Values from experiment

- CsCl (low frequency): static permittivity (experimental) 7.2